Laboratory data

[lab-measured] Au (4f7/2, Fermi level reference, for Au): core-level binding energy = 83.8 eV
[lab-measured] LiSO2F (film, 2p doublet, upper line, component of mixed surface layer on Li, LiPF6 electrolyte, for S): core-level binding energy = 171.5 eV
[lab-measured] SrMn0.98Fe0.02O3 (P63/mmc, powder, hexagonal, 2p3/2, Fe3+, for Fe): core-level binding energy = 711.9 eV
[lab-measured] In (3d5/2, relative to Fermi level, for In): core-level binding energy = 443.9 eV
[lab-measured] DySb (4f, final state 5I8, relative to Fermi level, for Dy): core-level binding energy = 10.3 eV
[lab-measured] AlF1.9(OH)1.1(H2O) (powder, 2s, charge reference C 1s 285 eV, for Al): core-level binding energy = 120.9 eV
[lab-measured] Cs (5p1/2, for Cs): core-level binding energy = 14.2 eV
[lab-measured] Lu (3p3/2, for Lu): core-level binding energy = 2024 eV
[lab-measured] K (3p3/2, for K): core-level binding energy = 18.3 eV
[lab-measured] CdS (4d, relative to vacuum, charging corrected, for Cd): core-level binding energy = 16.8 eV
[lab-measured] Cu (2p3/2, Fermi level reference, for Cu): core-level binding energy = 932.8 eV
[lab-measured] RbCl (3d3/2, for Rb): core-level binding energy = 112.1 eV
[lab-measured] V (2p1/2, for V): core-level binding energy = 521.07 eV
[lab-measured] Cu2S (Cu 2p3/2, C 1s = 285 eV reference, for Cu): core-level binding energy = 932.6 eV
[lab-measured] Fe2O3 (film, 2p3/2, for Fe): core-level binding energy = 711.65 eV
[lab-measured] Fe (2p3/2, for Fe): core-level binding energy = 706.75 eV